Measured properties

BaZn13 (Fm-3c, NaZn13 type (D2_3)) was studied experimentally, and its unit cell equals a = 12.33 Å.
Nb0.6Rh0.4 (P42/mnm, D8_b) was studied experimentally, and its unit cell equals a = 9.8 Å, c = 5.07 Å.
Ba8.00Ga15.89Cu0.003Sn30.11 (I-43m, 1.8e+20 carriers per cm³, type-VIII clathrate, p-type, 300 K) was studied experimentally, and its unit cell equals a = 11.589 Å.
As measured, Sr(Mn0.5W0.5)O3 ((NH4)3FeF6 type) is found to have a unit cell of a = 8.01 Å.
As measured, Sm0.22Ta0.67W0.33O3 (cubic perovskite) is found to have a unit cell of a = 3.856 Å.
Al57Fe15Si28 (τ4, tetragonal) was studied experimentally, and its unit cell equals c = 9.41 Å.
Cr0.3Mn0.7I2 (R-3m, γ, CdCl2 type, hexagonal axes) was studied experimentally, and its unit cell equals a = 4.14 Å, c = 20.5 Å.
CsI was studied experimentally, and its unit cell equals a = 4.562 Å.
As measured, Ti3S4 (R-3m, rhombohedral, 21 sulphur layers) is found to have a unit cell of a = 3.441 Å, c = 60.48 Å.
C60 was studied experimentally, and its unit cell equals a = 14.11 Å.
K1.67Na0.33B4O5(OH)4(H2O)3 (hexagonal) was studied experimentally, and its unit cell equals a = 11.278 Å, c = 15.806 Å.
SiO2 (β-quartz, 1000 K) was studied experimentally, and its unit cell equals a = 5 Å, c = 5.459 Å.
K2PtF6 was studied experimentally, and its unit cell equals a = 5.76 Å, c = 4.64 Å.
BaY0.5Re0.5O3 ((NH4)3FeF6 type) was studied experimentally, and its unit cell equals a = 8.372 Å.
As measured, Yb4Os7Ge6 (Im-3m, U4Re7Si6 type) is found to have a unit cell of a = 8.288 Å.
As measured, NiO (hexagonal axes) is found to have a unit cell of a = 2.96 Å, c = 7.22 Å.
HgCrO4 (P21/n setting) was studied experimentally, and its unit cell equals a = 7.346 Å, b = 8.527 Å, c = 5.514 Å.
As measured, Ba(Lu0.5Pa0.5)O3 (Fm-3m, (NH4)3FeF6 type ordered perovskite) is found to have a unit cell of a = 8.666 Å.
SrSi2 (I41/amd, α-ThSi2 type) was studied experimentally, and its unit cell equals a = 4.438 Å, c = 13.83 Å.
CoFe (Pm-3m, wairauite) was studied experimentally, and its unit cell equals a = 2.86 Å.
As measured, Na2Hg3Si2Se8 (tetragonal) is found to have a unit cell of a = 9.135 Å, c = 9.464 Å.
Mg2NiH4 (monoclinic) was studied experimentally, and its unit cell equals a = 14.367 Å, b = 6.407 Å, c = 6.494 Å.
As measured, SiC (F-43m, 3C, 298 K) is found to have a unit cell of a = 4.36 Å.
As measured, Fe3O4 (approximate value) is found to have a unit cell of a = 8.4 Å.